Measured properties

compound & method & melting point [°C] \\
\hline
GaBiCl6 & experiment & 159 \\
SrCl2 (cubic) & experiment & 874 \\
Gd2SiO5 (P21/c, Ce-doped) & experiment & 1900 \\
CsNbOCl4 (melts with decomposition) & experiment & 347 \\
Co & experiment & 1495 \\
Mn3Al2(SiO4)3 (spessartine) & experiment & 1195 \\
S4N4 & experiment & 179 \\
VN & experiment & 2000 \\
Mo6Co7 (R-3m, W6Fe7 type (D8_5), incongruent, peritectic) & experiment & 1500 \\
BrF2SbF6 & experiment & 129.8 \\
Na3CrCl6 & experiment & 613 \\
Fe3O4 & experiment & 1594 \\
TeCl2 (earlier measurement) & experiment & 209 \\
PtP2 (Pa-3, approximate) & experiment & 1500 \\
Cl2 (solid) & experiment & -100.84 \\
HCl (solid) & experiment & -113 \\